Experimental results

formula & method & superconducting temperature [K] \\
\hline
Pr0.85LaCe0.15CuO4 (fully reduced by vacuum annealing) & experiment & 12.2 \\
YBa2(Cu0.98Fe0.02)3O7 (transition midpoint) & experiment & 86 \\
C6K (metastable phase from high-pressure synthesis) & experiment & 1.5 \\
Nb0.36Ti0.60Ta0.04 & experiment & 9.9 \\
SmFeAsO0.9F0.1 (approximate) & experiment & 55 \\
YBa2Cu3O7 (film, PLD film on 10.5 degree vicinal LaAlO3, transition width 0.7 K) & experiment & 91.6 \\
Ca0.4Nd0.6FFeAs (P4/nmm, ZrCuSiAs type, approximate) & experiment & 56 \\
La3Ni2B2N3 (layered) & experiment & 12 \\
La1.85Sr0.15CuO4 & experiment & 34.7 \\
Sn (unstrained) & experiment & 3.72 \\
NbN (Fm-3m, B1 (NaCl type), foil nitrided under high-pressure N2, highest Tc obtained) & experiment & 16.72 \\
La1.65Sr0.35CaCu2O6 (tetragonal, maximum reported Tc) & experiment & 60 \\
CsSm2Fe4As4O2 (I4/mmm, 12442 type, maximum Tc) & experiment & 35 \\
NbC0.808 (powder, cubic) & experiment & 1.05 \\
Re2B (hexagonal) & experiment & 2.8 \\
LiTi2O4 (Fd-3m, spinel, approximate value) & experiment & 12 \\